Laboratory data

compound, source, reflectance [%]
Ag (at 600 nm), experimental, 98.1
"Al (film, at 10000 nm)", experimental, 98.7
"Sb (R-3m, at 400 nm, antimony, rhombohedral, R1, lower of two polarisations)", experimental, 71.2
"Bi3Te2S (P-3m1, at 700 nm, sulphotsumoite, R2, higher of two polarised values)", experimental, 57.8
"CaSO4(H2O)2 (at 94000 nm, gypsum, residual-ray band)", experimental, 35.4
"Cu3Se2 (at 589 nm, umangite, R'e, apparent extraordinary ray, may be oblique to c, along c)", experimental, 16
"Tl3AsS3 (R3m, at 546 nm, ellisite)", experimental, 29.2
"TlFe2S3 (at 400 nm, picotpaulite, R2, higher reflectance of polished section)", experimental, 28.7